As measured, CeO0.9F0.1FeAs is found to have a superconducting temperature of 38.4 K. Fe3Lu2Si5 (tP40 (Fe3Sc2Si5)) was studied experimentally, and its superconducting temperature equals 6.1 K. As measured, Mo0.065Ti0.935 (bcc, metastable) is found to have a superconducting temperature of 2.23 K. As measured, Sn0.6Eu0.6Mo6S8 (Chevrel phase, half the Sn replaced by Eu) is found to have a superconducting temperature of 10.2 K. As measured, Cr3Ru is found to have a superconducting temperature of 3.43 K. La3Rh4Sn13 (Pr3Rh4Sn13 type, cP40) was studied experimentally, and its superconducting temperature equals 3.2 K. Nb0.9Rh1.1 (AuCd type) was studied experimentally, and its superconducting temperature equals 3.07 K. As measured, V3Ge (Pm-3n, A-15) is found to have a superconducting temperature of 6.1 K. UPt3 was studied experimentally, and its superconducting temperature equals 0.55 K. As measured, Nb3Sn (Pm-3n, film, A15, as-deposited, evaporated) is found to have a superconducting temperature of 17.88 K. As measured, H0.12Ta0.88 (body-centred cubic) is found to have a superconducting temperature of 2.81 K. As measured, CeCoIn5 (P4/mmm, tetragonal, approximate value) is found to have a superconducting temperature of 2.3 K.